Reported measurements

formula, source, density [g/cm³]
"Ti (polycrystal, commercially pure, normalised)", experimental, 4.5
"Zr(SO4)2(H2O)4 (Fddd, zircosulfate, orthorhombic, calculated from X-ray cell)", experimental, 2.833